Laboratory data

As measured, CuInSe2 (A exciton energy plus binding energy, p-type, photoluminescence, 1.5 K) is found to have a band gap of 1.06 eV. Bi2O3 (bismite) was studied experimentally, and its band gap equals 2.8 eV. As measured, Sn2SbS2I3 (orthorhombic) is found to have a band gap of 1.5 eV. As measured, Pb5Bi6Se14 is found to have a band gap of 0.53 eV. As measured, Hg3Se2Cl2 is found to have a band gap of 3.2 eV. As measured, CuAlS2 is found to have a band gap of 3.4 eV. As measured, Cu3AsSe4 (sphalerite, photoelectric, 77 K) is found to have a band gap of 0.65 eV. Sr8.01Ge2.04Bi7.95Se24 (orthorhombic) was studied experimentally, and its band gap equals 0.41 eV. GaAs (F-43m, zincblende, low temperature) was studied experimentally, and its band gap equals 1.52 eV. Lu2O3 (film, ALD film on GaAs) was studied experimentally, and its band gap equals 5.8 eV. Rb3Sb (β, cubic) was studied experimentally, and its band gap equals 1.0 eV. LiBr was studied experimentally, and its band gap equals 7.9 eV. As measured, AlSb (zincblende, indirect, 298 K) is found to have a band gap of 1.58 eV. Al0.3Ga0.7As (300 K) was studied experimentally, and its band gap equals 1.84 eV. As measured, AlN (P63mc, wurtzite, direct, excitonic contribution near edge, optical absorption, 300 K) is found to have a band gap of 6.2 eV. As measured, LaAlO3 is found to have a band gap of 5.6 eV. As measured, AlSb (F-43m, zincblende, indirect, X and L, 300 K) is found to have a band gap of 1.6 eV. InSb (extrapolated to zero magnetic field, interband magnetoreflection, 85 K) was studied experimentally, and its band gap equals 0.23 eV. SnSe (grown by direct vapour transport) was studied experimentally, and its band gap equals 1.08 eV. As measured, NiO is found to have a band gap of 3.3 eV. CrSi2 (P6222, film, C40) was studied experimentally, and its band gap equals 0.27 eV. InSb (bulk, 300 K) was studied experimentally, and its band gap equals 0.18 eV. As measured, CuFeO2 (300 K) is found to have a band gap of 1.6 eV. ZnS (F-43m, sphalerite, at Γ) was studied experimentally, and its band gap equals 3.6 eV.